Measured properties

formula	heat capacity (experimental) [J/(mol K)]
Nb (polycrystal, commercial purity, 298 K)	25
Sn (commercially pure, 298 K)	26
S (mean over range, 273 to 373 K)	24
KNO3 (293 K)	99